Measured properties

- SiC (ceramic, sintered, average of commercial grades): Poisson's ratio (experimental) 0.19
- Ni0.51Ti0.49 (polycrystal, 315 K): Poisson's ratio (experimental) 0.41
- Al2O3 (ceramic, trigonal, polycrystal average computed from measured single-crystal data, 293 K): Poisson's ratio (experimental) 0.233
- Cu: Poisson's ratio (experimental) 0.343
- Fe (polycrystal, bcc): Poisson's ratio (experimental) 0.288
- SiO2 (α-quartz, adiabatic, isotropic average from single-crystal data, 298 K): Poisson's ratio (experimental) 0.078
- NaAlSi3O8 (Na-feldspar): Poisson's ratio (experimental) 0.272
- Mg (>99% purity): Poisson's ratio (experimental) 0.29